Experimental results

## Ir (fcc, 298 K)
Experimental results
Young's modulus: 538 GPa